When Fe (saturation flux density Bs) is measured, the saturation magnetisation is 2.15 T.